- H2O (ice, annealed, in the basal plane, 252.95 K): static permittivity (measured) 96
- I2 (at 50 kHz-10 MHz, along b, 298 K): static permittivity (measured) 3
- Ba(Zn0.3Nb0.6Zr0.1)O3 (ceramic, at 10 GHz): static permittivity (measured) 38
- C (diamond, type II): static permittivity (measured) 5.7
- Na2W4O13 (ceramic, microwave frequency): static permittivity (measured) 11
- Y2.45Si0.55O5 (film, approximate value): static permittivity (measured) 12
- LiCl (Fm-3m, NaCl type): static permittivity (measured) 11
- Ba0.856Ca0.144Ti0.9168Hf0.0832O3 (ceramic, rhombohedral-tetragonal phase boundary, 298 K): static permittivity (measured) 2800
- SiO2 (quartz, in the basal plane, 293 K): static permittivity (measured) 4.3
- AlN (ceramic, 96-98% dense): static permittivity (measured) 8.5
- Ba0.85Ca0.15Zr0.1Ti0.9O3 (ceramic): static permittivity (measured) 4820
- SiO2 (amorphous, film, thermal oxide grown on SiC): static permittivity (measured) 3.5
- PbTi0.4116Zr0.5684Cd0.01W0.01O3 (ceramic, poled, constant stress, along poling axis, along c): static permittivity (measured) 620
- NaCl (Fm-3m, NaCl type): static permittivity (measured) 5.8
- PbCa0.25Mn0.25Ta0.5O3 (ceramic, pyrochlore type, anion-deficient, at 300 MHz, 298 K): static permittivity (measured) 80
- SiO2 (P3221, quartz): static permittivity (measured) 4.5
- TlBr (at 1 kHz-10 MHz, 293 K): static permittivity (measured) 30
- ZnO (P63mc, wurtzite, 298 K): static permittivity (measured) 11
- AgBr (298 K): static permittivity (measured) 12
- K2SeO4 (at 1 kHz, along b, 298 K): static permittivity (measured) 7.7
- Mg2Al4Si5O18 (ceramic, cordierite, microwave radome material): static permittivity (measured) 4.8
- CuCl: static permittivity (measured) 10
- CuGaSe2 (I-42d, chalcopyrite, directional average, (2 perpendicular + parallel)/3, 300 K): static permittivity (measured) 11
- KH2PO4 (tetragonal, unclamped, along c): static permittivity (measured) 21
- EuO (Fm-3m): static permittivity (measured) 24
- (Bi0.5Na0.5)0.8(Bi0.5K0.5)0.2TiO3 (ceramic, poled, free (constant stress), eps33): static permittivity (measured) 1030
- Al2SiO5 (Pnma, sillimanite): static permittivity (measured) 9.3
- Al2O3 (sapphire, in the basal plane): static permittivity (measured) 9.4
- Bi4Ge3O12 (cubic, unclamped): static permittivity (measured) 16
- ZnSe: static permittivity (measured) 8.7
- NaNO2 (orthorhombic, eps11, unclamped, along axis 1): static permittivity (measured) 7.4
- Ba0.5Sr0.5TiO3 (film, at 1 MHz, film on (001) LaAlO3, 298 K): static permittivity (measured) 1430